Laboratory data

Fe0.736Ni0.244Ti0.02 (for Fe, 1273 to 1473 K) was studied experimentally, and its activation energy of diffusion equals 92.6 kcal/mol. As measured, Ge (for Fe, 973 to 1173 K) is found to have an activation energy of diffusion of 24.9 kcal/mol. As measured, Ni0.789Co0.211 (for Co, 1436 to 1666 K) is found to have an activation energy of diffusion of 61.1 kcal/mol. Li2Si3O7 (amorphous, glass, below Tg, for Na) was studied experimentally, and its activation energy of diffusion equals 26.65 kcal/mol. Nb (for Co) was studied experimentally, and its activation energy of diffusion equals 70.5 kcal/mol. Sn (self-diffusion, atmospheric pressure, for Sn, along a, 433.6 to 499 K) was studied experimentally, and its activation energy of diffusion equals 25.1 kcal/mol. As measured, U (Im-3m, γ, bcc, for U) is found to have an activation energy of diffusion of 28.5 kcal/mol. As measured, Cr0.15Fe0.85 (polycrystal, for Cr) is found to have an activation energy of diffusion of 57 kcal/mol. As measured, Al (interdiffusion, at 0 at.% Mg, for Mg, 523 to 713 K) is found to have an activation energy of diffusion of 31 kcal/mol. As measured, Ti (polycrystal, β, lower-energy term of two listed, for Mo, 1173 to 1873 K) is found to have an activation energy of diffusion of 43 kcal/mol. Co0.49Ni0.51 (polycrystal, paramagnetic region, for Co, 1173 to 1463 K) was studied experimentally, and its activation energy of diffusion equals 60.2 kcal/mol. Nb (polycrystal, for Zr, 1855 to 2357 K) was studied experimentally, and its activation energy of diffusion equals 87 kcal/mol. As measured, Ag0.502Mg0.498 (polycrystal, for Ag, 773 to 973 K) is found to have an activation energy of diffusion of 40.6 kcal/mol. Ni0.948Cr0.052 (for C, 773 to 1073 K) was studied experimentally, and its activation energy of diffusion equals 37 kcal/mol. Ni (chemical diffusion, 0-4 at% Mn, for Mn, 1373 to 1573 K) was studied experimentally, and its activation energy of diffusion equals 67.1 kcal/mol. As measured, Al (chemical diffusion, 0-0.5 at.% Si, for Si, 753 to 893 K) is found to have an activation energy of diffusion of 32.5 kcal/mol. Nb (chemical diffusion, for N, 1073 to 1873 K) was studied experimentally, and its activation energy of diffusion equals 38.8 kcal/mol. Zr (H2 at 50 mm Hg, for H, 333 to 523 K) was studied experimentally, and its activation energy of diffusion equals 11.4 kcal/mol. As measured, Fe0.9789V0.0211 (polycrystal, α, for Fe, 1373 to 1573 K) is found to have an activation energy of diffusion of 61.5 kcal/mol. As measured, Co (chemical diffusion, 0.5 at.% W, for W, 1373 to 1573 K) is found to have an activation energy of diffusion of 56.9 kcal/mol. As measured, Pb (polycrystal, for Au, 463 to 573 K) is found to have an activation energy of diffusion of 8.91 kcal/mol. As measured, Pb (high temperature, infinite dilution, for Au) is found to have an activation energy of diffusion of 10 kcal/mol. Co (Fm-3m, β, fcc, for Co, 1273 to 1573 K) was studied experimentally, and its activation energy of diffusion equals 62 kcal/mol. As measured, Fe2O3 (for Fe, 1173 to 1573 K) is found to have an activation energy of diffusion of 112 kcal/mol. Co0.8Ni0.2 (polycrystal, ferromagnetic region, for Co, 1118 to 1321 K) was studied experimentally, and its activation energy of diffusion equals 73.5 kcal/mol. As measured, Sn (for Co, 413 to 490 K) is found to have an activation energy of diffusion of 22 kcal/mol. As measured, Fe (γ, for Ni) is found to have an activation energy of diffusion of 66 kcal/mol. PbS (Fm-3m, rock-salt, for Cu, 373 to 773 K) was studied experimentally, and its activation energy of diffusion equals 7.13 kcal/mol. Mg2SiO4 (for Si, 1573 to 1973 K) was studied experimentally, and its activation energy of diffusion equals 90 kcal/mol. As measured, U (Im-3m, γ (bcc), high-temperature linear part of Arrhenius plot, for Fe) is found to have an activation energy of diffusion of 12.01 kcal/mol. Na (for Na) was studied experimentally, and its activation energy of diffusion equals 10.4 kcal/mol. Ge (for Ag, 1023 to 1173 K) was studied experimentally, and its activation energy of diffusion equals 23.1 kcal/mol.